Task: give the experimental result for FeCoCrNi (fcc).
Answer: Vickers hardness 89.52 kgf/mm²

Q: What Vickers hardness has been measured for OsB2 (Pmmn, (001) face, RuB2 type, load 100 g)?
A: 3000 kgf/mm².

Q: What Vickers hardness has been measured for Cr3C2?
A: 2650 kgf/mm².

Task: give the experimental result for Cu2FeSnS4 (stannite, mean for natural mineral).
Answer: Vickers hardness 216 kgf/mm²

Task: give the experimental result for Au (fcc).
Answer: Vickers hardness 23 kgf/mm²

Q: What Vickers hardness has been measured for SiC (approximate value)?
A: 3300 kgf/mm².

Q: What Vickers hardness has been measured for Pd80Si20 (amorphous)?
A: 490 kgf/mm².

Task: give the experimental result for Pt (film, aqueous acid electroplated, annealed at 800 C).
Answer: Vickers hardness 70 kgf/mm²

Q: What Vickers hardness has been measured for Pt0.756Pd0.244 (annealed)?
A: 90 kgf/mm².

Q: What Vickers hardness has been measured for SiC?
A: 2900 kgf/mm².

Task: give the experimental result for SnO2 (cassiterite, mean of range 992-1491, natural mineral).
Answer: Vickers hardness 1201 kgf/mm²

Task: give the experimental result for Mo0.674Re0.326 (411 K).
Answer: Vickers hardness 293 kgf/mm²

Q: What Vickers hardness has been measured for C (Fd-3m, diamond, CVD diamond)?
A: 10000 kgf/mm².

Task: give the experimental result for Mo0.924Pt0.076 (77 K).
Answer: Vickers hardness 976 kgf/mm²

Q: What Vickers hardness has been measured for TiN (film, coating on cemented carbide, 298 K)?
A: 2000 kgf/mm².

Task: give the experimental result for C60 (fullerite (C60 molecular crystal), approximate value).
Answer: Vickers hardness 20 kgf/mm²